Laboratory data

Ti0.95Fe0.05 (β, chemical diffusion, for Fe, 1173 to 1573 K) | measured | diffusion prefactor D0 0.6 cm²/s